Measured properties

composition & method & unit cell \\
\hline
Ca2.3Na1.1K0.1Al6.0Si18.1O48(H2O)15.2 (epistilbite, natural mineral, Berufjord, 0.1% BaO) & experiment & a = 9.09 Å, b = 17.76 Å, c = 10.24 Å \\
PbPt3 (Pm-3m, L1_2 (AuCu3 type)) & experiment & a = 4.04 Å \\
Li7P3S11 (triclinic) & experiment & a = 12.5 Å, b = 6.03 Å, c = 12.53 Å \\
CuSeTe & experiment & a = 6.3 Å \\
PbBi2S4 (galenobismutite) & experiment & b = 14.57 Å \\
HoBa2Cu3O7 (nominal O7) & experiment & c = 11.64 Å \\
Cs2AgErCl6 (Fm-3m, elpasolite (cubic K2NaAlF6 type)) & experiment & a = 10.68 Å \\
Ca(NO3)2(H2O)4 (nitrocalcite) & experiment & a = 14.46 Å, b = 9.17 Å, c = 6.3 Å \\
ScFe6Ge6 (HfFe6Ge6 type) & experiment & a = 5.07 Å, c = 8.08 Å \\
Sm (rhombohedral, hexagonal axes) & experiment & a = 3.63 Å, c = 26.18 Å \\
Pt (Fm-3m, fcc) & experiment & a = 3.92 Å \\
Li5Fe7Ge8 (monoclinic) & experiment & a = 8.74 Å, b = 5.04 Å, c = 14.84 Å \\
LaI3 (powder, PuBr3 type) & experiment & a = 4.38 Å, b = 14.01 Å, c = 10.04 Å \\
CeAl (orthorhombic) & experiment & a = 9.27 Å, b = 7.68 Å, c = 5.76 Å \\
FeSi2 (film, S (cubic)) & experiment & a = 2.7 Å \\
Ag2O (Pn-3m, cubic, Cu2O type) & experiment & a = 4.73 Å \\